Experimental results

BiB3O6 (α, 298 K) by measurement -> piezoelectric coefficient d23 2.5 pC/N